Values from experiment

VI2 (P-3m1, CdI2 type, 298 K) | experimental | formation enthalpy -63 kcal/mol